[experimental] PbSeO4 (Pnma, powder, β): density = 6.78 g/cm³
[experimental] Fe2O3 (powder, hematite, typical pigment, from specific gravity): density = 5.2 g/cm³
[experimental] Ag8SiS6 (directly measured, below X-ray density, 298 K): density = 5.99 g/cm³
[experimental] LaI3: density = 5.63 g/cm³
[experimental] Rb2Hg3Sn2S8 (monoclinic, from X-ray cell): density = 4.77 g/cm³
[experimental] Sr (Fm-3m, fcc, 298 K): density = 2.583 g/cm³
[experimental] Sr(Cr0.5Mo0.5)O3 (perovskite-type): density = 5.82 g/cm³
[experimental] XeFSb2F11 (monoclinic): density = 3.69 g/cm³
[experimental] Al2Si2O5(OH)4 (dickite): density = 2.59 g/cm³
[experimental] USn3 (Pm-3m, L12): density = 9.95 g/cm³
[experimental] K2Mg(SO4)2(H2O)6 (P21/c, picromerite): density = 2.1 g/cm³
[experimental] Al6(PO4)4(OH)6(H2O)9 (wavellite): density = 2.3 g/cm³